CaZnSiO4(H2O) (Cc, clinohedrite, measured specific gravity) was studied experimentally, and its density equals 3.33 g/cm³.
Al2O3 (polycrystal, >99% pure sol-gel fibre) was studied experimentally, and its density equals 3.9 g/cm³.
Cu2GeS3 (low-temperature) was studied experimentally, and its density equals 4.46 g/cm³.
As measured, Ti (given as specific gravity) is found to have a density of 4.54 g/cm³.
FeOOH (Pnma, α, goethite) was studied experimentally, and its density equals 4.2 g/cm³.
Cu3SbSe4 (I-42m, permingeatite) was studied experimentally, and its density equals 5.82 g/cm³.
Pb5S2I6 (monoclinic) was studied experimentally, and its density equals 6.61 g/cm³.
As measured, Tl2KMoF6 (Fm-3m, powder, elpasolite) is found to have a density of 6 g/cm³.
Pd (at STP) was studied experimentally, and its density equals 12 g/cm³.
As measured, Pt (fcc) is found to have a density of 21.47 g/cm³.
NaCl (Ag-activated) was studied experimentally, and its density equals 2.17 g/cm³.
As measured, (NH4)2SiF6 (α, cubic) is found to have a density of 2.01 g/cm³.
Rh50Al48Cu2 (Pm-3m, CsCl-type B2) was studied experimentally, and its density equals 8.1 g/cm³.
As measured, Na0.71Ca0.29Al1.29Si2.71O8 (oligoclase) is found to have a density of 2.64 g/cm³.
As measured, Cr (bcc, 293 K) is found to have a density of 7.22 g/cm³.
As measured, BeAl2O4 (orthorhombic) is found to have a density of 3.76 g/cm³.